Values from experiment

formula, source, refractive index
"Ba2Al4(CO3)4(OH)8(H2O)3 (Pmma, at 589 nm, dresserite, greatest principal value)", lab-measured, 1.601
"Na0.95Ca0.05Al1.05Si2.95O8 (at 589 nm, albite, middle principal value)", lab-measured, 1.535
"PbO (at 671 nm, red, tetragonal, in the basal plane)", lab-measured, 2.665
"NaAl(SO4)2(H2O)12 (at 486 nm, alum, relative to air, 290 to 301 K)", lab-measured, 1.4441
"KF (at 589 nm, cubic, 298 K)", lab-measured, 1.362
"In0.2Ga0.8As (film, at the band-gap photon energy, compressively strained on GaAs)", lab-measured, 3.6
"Na2Mg3Al2Si8O22(OH)2 (at 589 nm, glaucophane, greatest principal value)", lab-measured, 1.648
NH4H2PO4 (least principal value), lab-measured, 1.47
"RbH2PO4 (at 1060 nm, in the basal plane)", lab-measured, 1.49
"SiO2 (at 100000 nm, quartz, in the basal plane)", lab-measured, 2.132
"CdS (at 10000 nm, hexagonal 6mm, along c)", lab-measured, 2.3
"MgSO4(H2O)5 (at 589 nm, least principal value)", lab-measured, 1.482
"Pr(BrO3)3(H2O)9 (at 589 nm, least principal value)", lab-measured, 1.546
SnS2 (in the basal plane), lab-measured, 2.85
"Ca2B6O11(H2O)5 (at 589 nm, colemanite, greatest principal value, 298 K)", lab-measured, 1.614
(NH4)2SO4 (at 500 nm), lab-measured, 1.53
"CaF2 (Irtran III, infrared window)", lab-measured, 1.4
"ThO2 (film, at 800 nm)", lab-measured, 1.83
PbTe (at 18520 nm), lab-measured, 5.48
"(NH4)5SO4(NO3)3 (at 589 nm, least principal value)", lab-measured, 1.488
"BaTiO3 (at 1064.2 nm, in the basal plane, 298 K)", lab-measured, 2.3379
"Au (at 546.1 nm, clean surface)", lab-measured, 0.34
"Ba0.25Sr0.75Nb2O6 (at 632.8 nm, tetragonal tungsten bronze, along c)", lab-measured, 2.3
"LiIO3 (at 1060 nm, along c)", lab-measured, 1.719